Reported measurements

Eu3Ga5O12 (Ia-3d, (111) face, garnet) | measured | Vickers hardness 1150 kgf/mm²
TiC (film, PVD or CVD tool coating, representative value) | measured | Vickers hardness 3000 kgf/mm²
Co72.5Si12.5B15 (amorphous, melt-spun wire, 100-160 um diameter) | measured | Vickers hardness 1100 kgf/mm²
AuAgTe4 (sylvanite, natural mineral, mean) | measured | Vickers hardness 110 kgf/mm²
SiO2 (50 g load, perpendicular to optic axis) | measured | Vickers hardness 1103 kgf/mm²
Sb2S3 (stibnite, mean over orientations, range 42-163) | measured | Vickers hardness 98 kgf/mm²
Fe3Si (microhardness of wear-resistant phase particles in brass) | measured | Vickers hardness 600 kgf/mm²
TiN (Fm-3m, NaCl type, microhardness) | measured | Vickers hardness 2050 kgf/mm²
Ta (polycrystal, commercially pure, powder metallurgy product) | measured | Vickers hardness 120 kgf/mm²
Au (film, electroplated bump, as-deposited) | measured | Vickers hardness 123 kgf/mm²
Mo0.25V0.25Ti1.5Zr0.5Nb (bcc) | measured | Vickers hardness 349.9 kgf/mm²
MoSi2 (HV 0.10 (100 gf load)) | measured | Vickers hardness 1290 kgf/mm²
Al2O3 (R-3c, ceramic, corundum, 99.9% alumina) | measured | Vickers hardness 1500 kgf/mm²
WB (load 0.05 kgf) | measured | Vickers hardness 3750 kgf/mm²
Hf | measured | Vickers hardness 160 kgf/mm²
ZrN (Fm-3m, fcc (B1-NaCl), approximate value) | measured | Vickers hardness 2400 kgf/mm²
HfO2 (monoclinic, CO2-laser melted and rapidly solidified) | measured | Vickers hardness 970 kgf/mm²
YB4 (P4/mbm, ceramic, UB4 type, 100 g load, vacuum hot-pressed, 96% dense) | measured | Vickers hardness 1200 kgf/mm²
Si3N4 (ceramic, hot pressed with sintering additive, 0% porosity, 100 g load) | measured | Vickers hardness 1700 kgf/mm²
PuC (Fm-3m, NaCl type) | measured | Vickers hardness 600 kgf/mm²
W0.33NbMoTa (Im-3m, polycrystal, bcc, as-deposited by laser cladding, contains gas pores) | measured | Vickers hardness 485.3 kgf/mm²
FeCoNiCrAl2Si (film, bcc, laser-clad coating, annealed 5 h at 1000 C, dendritic segregation, 298 K) | measured | Vickers hardness 790 kgf/mm²
TaC (microhardness, load-dependent, approximate guide value) | measured | Vickers hardness 1850 kgf/mm²
C (amorphous, film, a-C, dc magnetron sputtered at 500 W) | measured | Vickers hardness 740 kgf/mm²